Laboratory data

[lab-measured] La(Mg0.5Ru0.5)O3 (perovskite): unit cell = a = 7.91 Å
[lab-measured] H0.5Mn1.25(H2O)2.5BP2O8 (hexagonal): unit cell = a = 9.655 Å, c = 15.791 Å
[lab-measured] C28Sr(NH3)4 (graphite intercalation compound, stacking repeat distance): unit cell = c = 9.87 Å
[lab-measured] Bi4Ti3O12 (F.C. orthorhombic): unit cell = c = 32.8 Å
[lab-measured] NbCl5: unit cell = a = 18.338 Å, b = 17.861 Å, c = 5.89 Å
[lab-measured] HoRu4B4 (I41/acd, LuRu4B4 type): unit cell = a = 7.442 Å, c = 14.975 Å
[lab-measured] FeOOH (feroxyhyte (δ')): unit cell = a = 2.93 Å, c = 4.56 Å
[lab-measured] InI3 (yellow, monoclinic): unit cell = a = 9.837 Å, b = 6.102 Å, c = 12.195 Å